Reported measurements

When Al2Si4O10(OH)2 (at 589 nm, pyrophyllite, triclinic, middle principal value) is measured, the refractive index is 1.588.
When CuGaSe2 (I-42d, at 2000 nm, chalcopyrite, in the basal plane) is measured, the refractive index is 2.743.
When Sb2O3 (at 589 nm, orthorhombic) is measured, the refractive index is 2.35.
When HMgPO4(H2O)7 (at 589 nm, least principal value) is measured, the refractive index is 1.477.
When Au (film, at 4000 nm) is measured, the refractive index is 1.49.
Researchers measured Ag2SO4 (at 589 nm, middle principal value, 298 K) and found that its refractive index is 1.7748.
Researchers measured Mn2Y(AsO4)(OH)4 (at 589 nm, retzian, middle principal value) and found that its refractive index is 1.788.
Researchers measured MnTiO3 (at 589 nm, pyrophanite, in the basal plane) and found that its refractive index is 2.48.
When CuSO4(H2O)7 (at 589 nm, boothite, middle principal value) is measured, the refractive index is 1.48.
When RhCs(SO4)2(H2O)12 (at 589 nm, 298 K) is measured, the refractive index is 1.5077.
Researchers measured Fe3(PO4)2(H2O)8 (at 589 nm, vivianite, greatest principal value) and found that its refractive index is 1.639.
Researchers measured NH4H2AsO4 (at 486.1 nm, tetragonal, paraelectric, in the basal plane) and found that its refractive index is 1.5859.
When K5(UO2)2F9 (at 589 nm, middle principal value) is measured, the refractive index is 1.491.
When Y2SiO5 (Ce-doped) is measured, the refractive index is 1.8.
When MgF2 (film, visible, coating design wavelength 550 nm) is measured, the refractive index is 1.38.
When GaAs (at 405 nm) is measured, the refractive index is 4.42.